Experimental results

[lab-measured] KH: formation enthalpy = -14.5 kcal/mol
[lab-measured] Pb2O(CO3): formation enthalpy = -219.7 kcal/mol
[lab-measured] Cd3N2 (Sc2O3 type, 298 K): formation enthalpy = 38.6 kcal/mol
[lab-measured] Co(OH)3 (298 K): formation enthalpy = -174.6 kcal/mol